When MgPt(CN)4(H2O)7 (intrachain Pt-Pt spacing, for Pt-Pt) is measured, the bond length is 3.155 Å.